When UAs (first-order transition to commensurate structure) is measured, the Néel temperature is 124 K.
Researchers measured SmNi2B2C and found that its Néel temperature is 10 K.
Researchers measured MnTiO3 (I) and found that its Néel temperature is 64 K.
Researchers measured MnCO3 and found that its Néel temperature is 32 K.
When CuCl2 is measured, the Néel temperature is 24 K.
Researchers measured YBa2(Cu0.91Fe0.09)3O6.5 (Cu(2) site order) and found that its Néel temperature is 280 K.
When Sr2MnMoO6 is measured, the Néel temperature is 12 K.
When Er (approximate, to sinusoidally modulated structure) is measured, the Néel temperature is 80 K.
When Mn3PtN is measured, the Néel temperature is 566 K.
When EuNi2Ge2 (I4/mmm, ThCr2Si2 type) is measured, the Néel temperature is 30 K.
Researchers measured FeO and found that its Néel temperature is 190 K.
When NdFeO3 (orthorhombic distorted perovskite, canted antiferromagnet, printed as Curie temperature) is measured, the Néel temperature is 693 K.
Researchers measured CuSO4 (approximate) and found that its Néel temperature is 36 K.
When UPt3 is measured, the Néel temperature is 5 K.
Researchers measured CoRh2S4 (spinel) and found that its Néel temperature is 400 K.
When KNiF3 is measured, the Néel temperature is 247 K.
Researchers measured CoCl2 (hexagonal layer, weighted mean of several measurement methods) and found that its Néel temperature is 25 K.
Researchers measured CrSBr (Pmmn, zero field) and found that its Néel temperature is 132 K.
When CrAs (polycrystal, orthorhombic, on cooling, approximate) is measured, the Néel temperature is 263 K.
Researchers measured Co2(OH)3(NO3) (metamagnet) and found that its Néel temperature is 10 K.
When Cr3B7O13I is measured, the Néel temperature is 95 K.
When Sr2CuO2Cl2 (K2NiF4 type) is measured, the Néel temperature is 257 K.
When CeMg3 is measured, the Néel temperature is 2.6 K.
When MnO (f.c.c., weighted mean of several measurement methods) is measured, the Néel temperature is 122 K.